Experiment gives CuSO4(H2O)5 a heat capacity of 68 cal/(mol K).
Experiment gives AlN (P63mc, wurtzite) a heat capacity of 7.6 cal/(mol K).